Reported measurements

Q: What magnetic order has been measured for Mn2N?
A: antiferromagnetic.

Task: give the experimental result for Cr2BeO4 (Pnma, olivine, spiral).
Answer: magnetic order antiferromagnetic

Q: What magnetic order has been measured for Mn0.39Zn0.61F2?
A: antiferromagnetic.

Task: give the experimental result for Tb0.6Y0.4Sb (type II).
Answer: magnetic order antiferromagnetic